Measured properties

BN (hexagonal, graphite structure, in the basal plane, 293 K) by measurement -> linear thermal expansion coefficient -2.8 10⁻⁶/K
Cu (88 to 170 K) by measurement -> linear thermal expansion coefficient 12.1 10⁻⁶/K
SiO2 (amorphous, fused silica, nominal value, reference material for 80-1300 K) by measurement -> linear thermal expansion coefficient 0.6 10⁻⁶/K
Fe3O4 (magnetite, 823 K) by measurement -> linear thermal expansion coefficient 25 10⁻⁶/K
Al2O3 (ceramic, listed as ambient, may be a mean to higher temperature) by measurement -> linear thermal expansion coefficient 8.1 10⁻⁶/K
CaMg0.93Fe0.07SiO4 (olivine, mean over high-temperature range, along c) by measurement -> linear thermal expansion coefficient 11.3 10⁻⁶/K
Zr (P63/mmc, α, hcp (A3), Hf content below 0.01%, in the basal plane, 473 K) by measurement -> linear thermal expansion coefficient 6.05 10⁻⁶/K
NaCl by measurement -> linear thermal expansion coefficient 39.6 10⁻⁶/K
Al2O3 (sapphire, lightly Ti-doped (Ti:sapphire)) by measurement -> linear thermal expansion coefficient 5.05 10⁻⁶/K
La3Ga5SiO14 (langasite, along a) by measurement -> linear thermal expansion coefficient 5.1 10⁻⁶/K
Al2O3 (α, in the basal plane, 273 to 600 K) by measurement -> linear thermal expansion coefficient 6.52 10⁻⁶/K
Ir0.7504Os0.1264Pt0.1232 (well-annealed alloy, provisional value, 1400 K) by measurement -> linear thermal expansion coefficient 7.9 10⁻⁶/K